Task: give the experimental result for Ta0.27Co0.73 (P63/mmc, C36, MgNi2 type, about 73 at% Co, nominal TaCo2).
Answer: unit cell a = 4.72 Å, c = 15.39 Å

Task: give the experimental result for Y3Ni3.3Ga7.7 (La3Al11 type).
Answer: unit cell a = 4.13 Å, b = 12.3 Å, c = 9.52 Å